Reported measurements

composition, source, formation enthalpy [kcal/mol]
"PbBr2 (PbCl2 type, 298 K)", lab-measured, -66.2
BaH2 (distorted PbCl2 type), lab-measured, -40.9